Experimental results

Sb2Te3 (80 K) | measured | Debye temperature 160 K
B (Debye fit where cv is half the Dulong-Petit value, calorimetric) | measured | Debye temperature 1250 K
K (low-temperature limit, from T^3 term below 0.6 K, calorimetric) | measured | Debye temperature 90 K
NaCl (Fm-3m, rocksalt, low-temperature value, calorimetric) | measured | Debye temperature 321 K
Cd (low temperature limit) | measured | Debye temperature 209 K
Pb (from low-temperature heat capacity, calorimetric) | measured | Debye temperature 105 K
FeCo(CN)6 (from Mössbauer recoilless fraction, probes Fe atoms only) | measured | Debye temperature 146 K
KBr (Fm-3m, rocksalt, low-temperature limit, calorimetric) | measured | Debye temperature 174 K
CaMnO3 (ceramic, orthorhombic distorted perovskite, from T^3 term, 3-10 K, calorimetric) | measured | Debye temperature 490 K
Rh | measured | Debye temperature 480.15 K
Ba8Ga16Sn30 (I-43m, type-VIII clathrate, diffraction) | measured | Debye temperature 195 K
CaF2 (Fm-3m) | measured | Debye temperature 510 K